{"formula": "Rh (film, at 600 nm, evaporated on glass, 293 K)", "source": "measured", "reflectance [%]": 80}
{"formula": "Cu7Hg6 (at 700 nm, kolymite)", "source": "measured", "reflectance [%]": 77.8}
{"formula": "Ge (crystalline, approximate, low-energy limit (photon energy near zero))", "source": "measured", "reflectance [%]": 36}
{"formula": "Ag (at 12400 nm)", "source": "measured", "reflectance [%]": 99.5}
{"formula": "Al (film, at 650 nm, evaporated on polished stainless steel, hemispherical illumination, near-normal viewing, 298 K)", "source": "measured", "reflectance [%]": 84.8}
{"formula": "Au (at 540 nm)", "source": "measured", "reflectance [%]": 63}
{"formula": "Ni11As8 (P41212, at 580 nm, maucherite, R1, lower reflectance of anisotropic section)", "source": "measured", "reflectance [%]": 50.3}
{"formula": "FeS2 (Pa-3, pyrite, visible light in air)", "source": "measured", "reflectance [%]": 51.5}
{"formula": "Cs (film, at 546 nm)", "source": "measured", "reflectance [%]": 56.1}
{"formula": "InSb (at 826.6 nm, derived from ellipsometric optical constants, 300 K)", "source": "measured", "reflectance [%]": 40.6}
{"formula": "Cu3SnS4 (I-42m, at 440 nm, kuramite, polished section, natural mineral with minor Fe and Zn)", "source": "measured", "reflectance [%]": 25.2}
{"formula": "FeS (P4/nmm, at 580 nm, mackinawite, R2, higher polarised value, natural mineral, minor Ni)", "source": "measured", "reflectance [%]": 46.9}
{"formula": "PbS (at 250.5 nm)", "source": "measured", "reflectance [%]": 43}
{"formula": "Pb22Sb26S61 (at 650 nm, launayite, R1, polished section)", "source": "measured", "reflectance [%]": 40.9}
{"formula": "Bi4S3 (R-3m, at 640 nm, ikunolite, R2, polished section, natural mineral with some Se)", "source": "measured", "reflectance [%]": 48.7}
{"formula": "Mo (at 193 nm)", "source": "measured", "reflectance [%]": 64}